Values from experiment

[measured] Y3Ni13B2 (mean over Ni sites, for Ni): effective paramagnetic moment = 0.71 μB
[measured] Fe2O3 (amorphous, film, sample with Néel temperature 48-62 K, for Fe): effective paramagnetic moment = 5.4 μB